Laboratory data

In the laboratory, ErRh1.1Sn3.6 (reentrant superconductor, no true long-range order) shows a Curie temperature of 0.46 K.
According to lab measurements, Sm1.1Dy1.9Fe4.2Ga0.8O12 has a Curie temperature of 350 K.
According to lab measurements, Fe0.7Si0.3 (amorphous, film, ion-synthesized layer in Fe-implanted Si) has a Curie temperature of 580 K.
According to lab measurements, MnB (Pnma, FeB type) has a Curie temperature of 578 K.